Measured properties

When YBa2Cu3O6.75 (film, onset, epitaxial film on MgO(100), oxygen content 6.7-6.8) is measured, the superconducting temperature is 92 K. When Ba0.7K0.3BiO3 is measured, the superconducting temperature is 30 K. Researchers measured Cu33Zr67 (amorphous, metallic glass) and found that its superconducting temperature is 2.38 K. Researchers measured La4Bi3 (I-43d, anti-Th3P4 type, Bi-rich) and found that its superconducting temperature is 0.127 K. When Ti0.1625Zr0.1625Nb0.1625Ta0.1625W0.35 (Im-3m, film, bcc) is measured, the superconducting temperature is 2 K. When TiN is measured, the superconducting temperature is 5 K. Researchers measured BiNb3 (Pm-3n, A15, high pressure and temperature sample) and found that its superconducting temperature is 3.05 K. When LaSi2 (I41/amd, ThSi2 type (tI12)) is measured, the superconducting temperature is 2.5 K. Researchers measured Sr4Sc2O6Fe2P2 and found that its superconducting temperature is 16 K. Researchers measured Sr2CuO2(CO3)0.85(BO3)0.15 (tetragonal, onset, approximate, nominal composition, sol-gel ambient-pressure synthesis) and found that its superconducting temperature is 25 K. When PuRhGa5 (tetragonal) is measured, the superconducting temperature is 8.7 K. Researchers measured NbSi2 and found that its superconducting temperature is 0.13 K. When Tl2Ba1.8Sr0.2CaCu2O8 (zero resistance) is measured, the superconducting temperature is 94 K. When Y2C2Br2 (layered carbide halide) is measured, the superconducting temperature is 5.04 K. Researchers measured Nb2AsC (MAX phase, approximate value) and found that its superconducting temperature is 2 K. When EuBa2Cu3O7 (film, on MgO substrate) is measured, the superconducting temperature is 87.8 K.